formula	defect level above the valence band (experimental) [meV]
Si (donor, 0/+, for interstitial carbon-interstitial oxygen pair (CiOi))	345
ZnSe (acceptor, approximate value, for Au)	550
Si (acceptor, optical ionisation energy, for Ga)	74.05
CdTe (acceptor, Te site; other work gives 58-60 meV, for As)	92
In0.53Ga0.47As (shallow acceptor, doping 7e15 cm-3, for Cd)	23.4
CuInSe2 (acceptor, for Se interstitial)	135
SiC (P63mc, 6H, acceptor, h-site, for Ga, 4 K)	317
Al0.1Ga0.9N (film, acceptor, activation energy in doped epilayer, for Mg)	238
ZnO (acceptor, P on O site, for P)	130
SiC (P63mc, 6H, acceptor, h site, tentative assignment, for Al, 150 to 320 K)	225
ZnO (film, acceptor activation energy, approximate, from thermal quenching of acceptor-bound exciton peak, N-implanted annealed film, for N)	118
SiC (P63mc, 6H, acceptor, for Be, 300 to 1000 K)	420